Reported measurements

compound, source, band gap [eV]
"GaAs (undoped, 300 K)", experimental, 1.4
"ReSi1.75 (P1, triclinic, indirect, optical measurements, 298 K)", experimental, 0.1
"SiC (2H, average over anisotropy, 300 K)", experimental, 3.3
"Sb2Te3 (tetradymite-type, 300 K)", experimental, 0.3
"Ar (Fm-3m, fcc)", experimental, 14.2
"Nd2Te3 (I-43d, Th3P4 type)", experimental, 0.6
"GaN (P63mc, wurtzite, direct)", experimental, 3.5
"AgSbTe2 (very narrow gap, indirect)", experimental, 0.007
"Ga0.5In0.5P (totally disordered alloy, near 1:1 Ga:In, 298 K)", experimental, 1.9
"GaSb (F-43m, zincblende, value for 0 K, optical absorption, 0 K)", experimental, 0.8
"InSe (hexagonal, 30 K)", experimental, 1.3
"ZnO (direct, critical point energy E0 (A), photoreflectance)", experimental, 3.4
"ZnO (F-43m, zinc blende)", experimental, 3.3
Cu3N, experimental, 1.8
"ZnO (P63mc, film, wurtzite)", experimental, 3.2
"CdS (hexagonal, 0 K)", experimental, 2.6